Experimental results

Measurements on GeO2 (hexagonal, 298.15 K) yield a heat capacity of 12.45 cal/(mol K). Measurements on MnSO4(H2O)5 (290 to 319 K) yield a heat capacity of 78 cal/(mol K). By experiment, one obtains for ZnSO4(H2O)7 (282 K) a heat capacity of 93.66 cal/(mol K). Measurements on AgNO3 (293 K) yield a heat capacity of 23.8 cal/(mol K). By experiment, one obtains for Ca2Mg5Si8O22(OH)2 (tremolite, 298 K) a heat capacity of 156.7 cal/(mol K). Measurements on Pb3O4 (298 K) yield a heat capacity of 37.03 cal/(mol K). Measurements on ZnO (298 K) yield a heat capacity of 9.621 cal/(mol K). Measurements on B (1860s value) yield a heat capacity of 2.7 cal/(mol K). Measurements on Mo (Im-3m, bcc, 293 K) yield a heat capacity of 5.68 cal/(mol K). By experiment, one obtains for Cu3N (298 K) a heat capacity of 22 cal/(mol K). Measurements on Gd (α, 298 K) yield a heat capacity of 8.859 cal/(mol K). By experiment, one obtains for Rb (298 to 312 K) a heat capacity of 7.58 cal/(mol K).